Values from experiment

Na0.32WO3 (Pm-3m, cubic perovskite) was studied experimentally, and its unit cell equals a = 3.813 Å.
YBa2Cu3O7 (ceramic, orthorhombic 1-2-3, oxygen content 7-delta) was studied experimentally, and its unit cell equals a = 3.822 Å, b = 3.892 Å, c = 11.694 Å.
Pr2Bi4Fe2Ti3O18 (orthorhombic) was studied experimentally, and its unit cell equals a = 5.424 Å, b = 5.435 Å, c = 49.9 Å.
Cu2SiS3 (orthorhombic, high-temperature modification) was studied experimentally, and its unit cell equals b = 12.04 Å.
As measured, Rh17Ge22 (tetragonal, Nowotny chimney-ladder) is found to have a unit cell of a = 5.604 Å.
As measured, RbTa2O5F (Fd-3m, powder, pyrochlore-related, 298 K) is found to have a unit cell of a = 10.49 Å.
Al(BH4)3(NH3BH3) (α) was studied experimentally, and its unit cell equals a = 7.859 Å, b = 6.865 Å, c = 15.714 Å.
As measured, NH4I (γ, B25 type) is found to have a unit cell of a = 6.19 Å, c = 4.38 Å.
Co (ε) was studied experimentally, and its unit cell equals a = 2.51 Å.
As measured, ZnMn2O4 (tetragonally distorted spinel) is found to have a unit cell of c = 9.198 Å.
As measured, CeSi2 (I41/amd, ThSi2 type) is found to have a unit cell of c = 13.87 Å.
MgH2 was studied experimentally, and its unit cell equals a = 4.517 Å, c = 3.021 Å.
(Mn0.983Fe0.017)2O3 (Ia-3, cubic bixbyite, 296 K) was studied experimentally, and its unit cell equals a = 9.415 Å.
NaCa5Al10Si3P5O36(H3O2)6(H2O)8 (viseite) was studied experimentally, and its unit cell equals a = 13.65 Å.
As measured, Mn3O4 (tetragonal spinel, face-centred cell, quenched from 1100-1200 C) is found to have a unit cell of a = 8.144 Å, c = 9.442 Å.
As measured, Be (Im-3m, bcc (A2), 1573 K) is found to have a unit cell of a = 2.551 Å.